AlN (oxygen impurity 1e20-5e20 cm-3, 150 K) by measurement -> thermal conductivity 330 W/(m K)
Al2O3 (R-3c, sapphire) by measurement -> thermal conductivity 45 W/(m K)
V (1000 K) by measurement -> thermal conductivity 38.1 W/(m K)
AgGaSe2 (along c) by measurement -> thermal conductivity 1 W/(m K)
TiO2 (600 K) by measurement -> thermal conductivity 5 W/(m K)
Ni (fcc, 99.94% purity, 573 K) by measurement -> thermal conductivity 63.6 W/(m K)
SiO2 (quartz, natural mineral, along a, 422 K) by measurement -> thermal conductivity 4.5 W/(m K)
Ti (bulk) by measurement -> thermal conductivity 22 W/(m K)
EuB6 (cubic) by measurement -> thermal conductivity 23 W/(m K)
Rh (Fm-3m, fcc) by measurement -> thermal conductivity 152 W/(m K)
SiC (298 K) by measurement -> thermal conductivity 67.4 W/(m K)
Cd (293 K) by measurement -> thermal conductivity 91.9 W/(m K)